Measured properties

[experimental] KCu4S3 (conductivity, in the layer plane, approximate, in the basal plane, 298 K): resistivity = 120 μΩ cm
[experimental] USi3 (cubic, approximate): resistivity = 60 μΩ cm
[experimental] Pu (δ', 735 K): resistivity = 102.1 μΩ cm
[experimental] Nb (polycrystal, 99.2 wt% Nb, 0.3 wt% Ta, 293 K): resistivity = 14.8 μΩ cm
[experimental] Sb (291 K): resistivity = 43.48 μΩ cm
[experimental] Fe (conductivity, electrolytic iron, 293 K): resistivity = 10 μΩ cm
[experimental] Rh (ideal, residual resistivity subtracted, 80 K): resistivity = 0.51 μΩ cm
[experimental] Nb (Im-3m, bcc, 1373 K): resistivity = 50 μΩ cm